compound, source, refractive index
"RbHSO4 (rhombic, single value listed)", measured, 1.473
"MnCl2(H2O)2 (at 589 nm, least principal value, 298 K)", measured, 1.583
"NaPu(SO4)2(H2O) (at 589 nm, middle principal value)", measured, 1.604
"Zn2SiO4 (at 589 nm, biaxial form, middle principal value)", measured, 1.7
"Pu(SO4)2(H2O)4 (at 589 nm, greatest principal value)", measured, 1.688
"Si (millimetre wave, around 150 GHz)", measured, 3.42
"NaSiNdO4 (at 589 nm, along c)", measured, 1.861
"Ca2Mg5Si8O22(OH)2 (at 589 nm, tremolite, least principal value)", measured, 1.609